Experimental results

| composition | unit cell, experimental |
|---|---|
| PbO (P4/nmm, litharge) | a = 3.986 Å, c = 5.011 Å |
| FeO (Fm-3m, powder, rock-salt) | a = 4.307 Å |
| TiBe (Pm-3m, B2, CsCl type, metastable phase, approximate stoichiometry) | a = 2.94 Å |
| Nb5Si3 (α, tetragonal) | a = 6.57 Å |
| CaTl (Pm-3m, B2) | a = 3.852 Å |
| LiCaAlF6 (P-31c, colquiriite) | a = 5.02 Å, c = 9.67 Å |
| H2Se (cP12) | a = 6.02 Å |
| EuSO4 (orthorhombic) | a = 8.32 Å, b = 5.34 Å, c = 6.82 Å |
| Fe (Fm-3m, γ (fcc), high-temperature phase, stable 911-1388 °C) | a = 3.646 Å |
| Na15Pb4 (cubic) | a = 13.317 Å |
| Ca(UO2)2(PO4)2(H2O)6.5 (H5_10) | a = 6.99 Å, c = 8.44 Å |
| CsB3O5 (295 K) | a = 6.213 Å, b = 8.521 Å, c = 9.17 Å |
| LuSBr (powder, FeOCl type) | a = 5.274 Å, b = 3.955 Å, c = 8.085 Å |
| CdI2 (P-3m1, CdI2 type) | c = 6.84 Å |
| (SnSe)1.15(V1.38Se2)5 (film, SnSe sublattice of misfit layer compound) | a = 5.908 Å |
| Cu8SiS6 (orthorhombic) | b = 6.904 Å |
| Zn(CN)2 (cuprite type) | a = 5.902 Å |
| DyMn1.5Ni3.5 (F-43m, AuBe5 type) | a = 6.984 Å |
| Li6Fe14(PO4)12(OH)12 (I41/amd, powder) | a = 5.211 Å, c = 12.914 Å |
| URu2Si2 (body-centred tetragonal) | a = 4.124 Å, c = 9.582 Å |
| Ti2.455S4 (P63mc) | a = 3.42 Å, c = 11.444 Å |
| SrThO3 (perovskite type, pseudocubic cell) | a = 8.84 Å |
| Ti (Im-3m, β, body-centered cubic, 1173 K) | a = 3.307 Å |
| CrNbO4 (P42/mnm, C4 (rutile) type) | a = 4.65 Å, c = 3.02 Å |
| La6In3.33Se14 (hexagonal Ce6Al3.33S14 type) | a = 10.5 Å, c = 6.5 Å |
| Ca(Nd0.5Nb0.5)O3 (perovskite, monoclinic) | a = 4.05 Å, b = 4.05 Å, c = 4.05 Å |
| BaCe2(CO3)3F2 (P63/mmc, cordylite) | a = 5.098 Å, c = 23.05 Å |
| TiCo (bcc, no superlattice lines found) | a = 2.994 Å |
| Ge29.46Sb14.83I8 (type I clathrate) | a = 10.946 Å |
| PbNd3C (Pm-3m, cubic antiperovskite) | a = 5.05 Å |
| MnO2 (γ (nsutite), hexagonal cell, tunnel intergrowth) | a = 9.65 Å, c = 4.43 Å |
| BaFe18O27 (W-type hexagonal ferrite) | a = 5.88 Å, c = 32.85 Å |